According to lab measurements, PbTiO3 (at 1064 nm, d33, 4mm phase) has a second-harmonic coefficient of 7.5 pm/V.
In the laboratory, ZnO (at 1058.2 nm, chi(2)zzz, equal to 2 d33) shows a second-harmonic coefficient of -14 pm/V.
According to lab measurements, KNbO3 (at 1064 nm, orthorhombic, d33) has a second-harmonic coefficient of -19.58 pm/V.
According to lab measurements, KH2AsO4 (-42m, d36, fundamental 1064 nm where available) has a second-harmonic coefficient of 0.52 pm/V.
In the laboratory, Li2SO4(H2O) (d16) shows a second-harmonic coefficient of 0.13 pm/V.
In the laboratory, CsB3O5 (d14) shows a second-harmonic coefficient of 1.5 pm/V.
According to lab measurements, Ag3AsS3 (proustite, d15) has a second-harmonic coefficient of 15.3 pm/V.
In the laboratory, KH2PO4 (at 1064 nm, d36) shows a second-harmonic coefficient of 0.38 pm/V.
In the laboratory, K3Li2Nb5O15 (at 1060 nm, d15) shows a second-harmonic coefficient of 6.2 pm/V.
In the laboratory, ZnO (P63mc, zincite, d33) shows a second-harmonic coefficient of -5.6 pm/V.
In the laboratory, KH2PO4 (at 694.3 nm, orthorhombic, d24, phase below -150 C, relative to tetragonal KDP d36) shows a second-harmonic coefficient of 0.34 pm/V.
In the laboratory, LiNbO3 (at 1060 nm, d31) shows a second-harmonic coefficient of -5.44 pm/V.
In the laboratory, LiNbO3 (R3c, d24) shows a second-harmonic coefficient of -4.3 pm/V.
According to lab measurements, K2La(NO3)5(H2O)2 (at 1064.2 nm, d33, magnitude) has a second-harmonic coefficient of 0.13 pm/V.
According to lab measurements, Ba2NaNb5O15 (d33) has a second-harmonic coefficient of -20.1 pm/V.
According to lab measurements, CdGeAs2 (at 10600 nm, d36) has a second-harmonic coefficient of 282 pm/V.
According to lab measurements, KH2PO4 (I-42d, d36) has a second-harmonic coefficient of 0.37 pm/V.
In the laboratory, Ba6Ti2Nb8O30 (at 1064 nm, tetragonal, d31) shows a second-harmonic coefficient of 9.7 pm/V.
In the laboratory, AgGaSe2 (d36) shows a second-harmonic coefficient of 33.93 pm/V.
According to lab measurements, LiNbO3 (at 1064 nm, d31, doped with 5% MgO) has a second-harmonic coefficient of 4.4 pm/V.
According to lab measurements, KH2PO4 (at 1064.2 nm, d36, absolute value) has a second-harmonic coefficient of 0.38 pm/V.
According to lab measurements, KH2PO4 (at 1064 nm, d36, reference standard value, 300 K) has a second-harmonic coefficient of 0.39 pm/V.
In the laboratory, Nd0.05Y0.95Al3(BO3)4 (at 1318 nm, d11) shows a second-harmonic coefficient of 1.42 pm/V.
In the laboratory, Se (at 10600 nm, d11, 298 K) shows a second-harmonic coefficient of 97 pm/V.
According to lab measurements, BeSO4(H2O)4 (at 532.1 nm, d36) has a second-harmonic coefficient of 0.29 pm/V.
According to lab measurements, LiB3O5 (d31) has a second-harmonic coefficient of 0.83 pm/V.
In the laboratory, PbTiO3 (at 1064 nm, d15) shows a second-harmonic coefficient of 33.3 pm/V.
In the laboratory, KTiOAsO4 (mm2, d33, fundamental 1064 nm where available) shows a second-harmonic coefficient of 15.5 pm/V.
In the laboratory, AgGaS2 (at 3390 nm, tetragonal, d36, relative to GaAs) shows a second-harmonic coefficient of 13.9 pm/V.
According to lab measurements, AgGaSe2 (at 10600 nm, chalcopyrite, d36) has a second-harmonic coefficient of 33 pm/V.
According to lab measurements, LiB3O5 (orthorhombic, d32) has a second-harmonic coefficient of 0.85 pm/V.
In the laboratory, GaSe (at 10600 nm, d22, relative to Ag3SbS3) shows a second-harmonic coefficient of 75.4 pm/V.